Values from experiment

Ag2O | measured | formation enthalpy -31 kJ/mol
Ba3(AsO4)2 (298.15 K) | measured | formation enthalpy -3420 kJ/mol
NaH | measured | formation enthalpy -56 kJ/mol
CaTiO3 (α, 298 K) | measured | formation enthalpy -1660 kJ/mol
CdTe (cubic) | measured | formation enthalpy -108 kJ/mol
BN (298 K) | measured | formation enthalpy -252 kJ/mol
Ca4Al2Fe2O10 (298 K) | measured | formation enthalpy -5070 kJ/mol
V6O11 (298 K) | measured | formation enthalpy -4100 kJ/mol
NaAlSiO4 (nepheline, from the elements, adjusted for consistency with phase equilibria, 298 K) | measured | formation enthalpy -2090 kJ/mol
Mg2Sn | measured | formation enthalpy -84 kJ/mol
C (diamond, from graphite, at 1 atm, 298 K) | measured | formation enthalpy 1.9 kJ/mol
Li2Si2O5 (298.15 K) | measured | formation enthalpy -2560 kJ/mol
CdCO3 (R-3c, otavite, 298.15 K) | measured | formation enthalpy -749 kJ/mol
KI (cubic) | measured | formation enthalpy -331 kJ/mol
BaS (298 K) | measured | formation enthalpy -444 kJ/mol
HfO2 (P21/c, monoclinic) | measured | formation enthalpy -1140 kJ/mol
TaCl5 (monoclinic) | measured | formation enthalpy -858 kJ/mol
NaI(H2O)2 (298 K) | measured | formation enthalpy -883 kJ/mol
CeS2 (298 K) | measured | formation enthalpy -618 kJ/mol
CsCl | measured | formation enthalpy -446 kJ/mol
FeP (relative to red phosphorus, 298 K) | measured | formation enthalpy -105 kJ/mol
Ca2SiO4 (P21/c, larnite, 298 K) | measured | formation enthalpy -2310 kJ/mol
Sb2O4 (298 K) | measured | formation enthalpy -896 kJ/mol
MgAl2O4 (Fd-3m, spinel, sample prepared at 1698 K, some Mg-Al disorder, 298 K) | measured | formation enthalpy -2300 kJ/mol
(Co(NH3)6)(Co(NH3)2(NO2)4)3 (298.15 K) | measured | formation enthalpy -2730 kJ/mol
Y5Pb4 | measured | formation enthalpy -542 kJ/mol
Co(NH3)5Cl3 (orthorhombic) | measured | formation enthalpy -1020 kJ/mol
Nd9.33(SiO4)6O2 (oxyapatite, 298 K) | measured | formation enthalpy -14600 kJ/mol
CdI2 (hexagonal, 298 K) | measured | formation enthalpy -204 kJ/mol
NaNO3 | measured | formation enthalpy -465 kJ/mol
Fe3Al2Si3O12 (Ia-3d, almandine, 298 K) | measured | formation enthalpy -5260 kJ/mol
Ba(OH)2 (298 K) | measured | formation enthalpy -945 kJ/mol